Researchers measured UCoGe (weak itinerant, coexists with superconductivity) and found that its magnetic order is ferromagnetic. Researchers measured CaBaCo4O7 (Pna21, orthorhombic) and found that its magnetic order is ferrimagnetic. When Gd2Co7 (collinear, Gd and Co spins antiparallel) is measured, the magnetic order is ferrimagnetic. When Gd1.6Bi1.4Fe5O12 is measured, the magnetic order is ferrimagnetic. When FeBO3 (canted, weak ferromagnet) is measured, the magnetic order is antiferromagnetic. Researchers measured Pr0.65Sr0.3Ca0.05MnO3 (polycrystal, bulk, slightly oxygen deficient (O about 2.93)) and found that its magnetic order is ferromagnetic. Researchers measured Mn4.9Fe0.1Ge3 (P63/mcm, D8_8, 10 K) and found that its magnetic order is ferromagnetic. Researchers measured GdIn3 and found that its magnetic order is antiferromagnetic. Researchers measured CoSO4 (Cmcm, powder, α, non-collinear) and found that its magnetic order is antiferromagnetic. Researchers measured Nd2Mo2O7 (Fd-3m, pyrochlore, nominal, oxygen content 7-x) and found that its magnetic order is ferromagnetic. When VCl2 is measured, the magnetic order is antiferromagnetic. When Pr2NiMnO6 (P21/c, ceramic, monoclinic double perovskite) is measured, the magnetic order is ferromagnetic. When Fe0.7Mn0.3 is measured, the magnetic order is antiferromagnetic. When Pr (α) is measured, the magnetic order is antiferromagnetic. Researchers measured CoCs3Cl5 and found that its magnetic order is antiferromagnetic. When Rb2Co0.8Ni0.2F4 (I4/mmm, K2NiF4 type) is measured, the magnetic order is antiferromagnetic. When LaMnO3 (perovskite, ferromagnetic (001) planes coupled antiparallel) is measured, the magnetic order is antiferromagnetic. When Tb0.9Y0.1Co3B2 is measured, the magnetic order is ferrimagnetic. When BaMnO3 is measured, the magnetic order is antiferromagnetic. When NiO (face-centered cubic) is measured, the magnetic order is antiferromagnetic. When TbAl (noncollinear, metamagnetic in applied field) is measured, the magnetic order is antiferromagnetic. Researchers measured Co (P63/mmc, hcp, along c) and found that its magnetic order is ferromagnetic. When HoFe2Si2 is measured, the magnetic order is antiferromagnetic. Researchers measured Fe2O3 (R-3c, hematite (α), below Morin temperature, about 260 K) and found that its magnetic order is antiferromagnetic.